{"formula": "GeO2 (P42/mnm, rutile)", "source": "lab-measured", "unit cell": "a = 4.39 Å, c = 2.86 Å"}
{"formula": "NbBr5 (orthorhombic)", "source": "lab-measured", "unit cell": "a = 12.92 Å, b = 18.6 Å, c = 6.125 Å"}
{"formula": "AuCd (β' (B19))", "source": "lab-measured", "unit cell": "a = 4.76 Å, b = 3.15 Å, c = 4.86 Å"}
{"formula": "ZrP2 (PbCl2 type)", "source": "lab-measured", "unit cell": "a = 6.494 Å, b = 8.743 Å, c = 3.514 Å"}